{"formula": "As2S3 (amorphous, glass)", "source": "measured", "linear thermal expansion coefficient [10⁻⁶/K]": 21.4}
{"formula": "Cu (oxygen-free copper, commercial sheet, 298 to 573 K)", "source": "measured", "linear thermal expansion coefficient [10⁻⁶/K]": 17.7}
{"formula": "LiAlSiO4 (polycrystal, beta-eucryptite, 293 to 1273 K)", "source": "measured", "linear thermal expansion coefficient [10⁻⁶/K]": -6.4}
{"formula": "CaTiO3 (perovskite)", "source": "measured", "linear thermal expansion coefficient [10⁻⁶/K]": 11}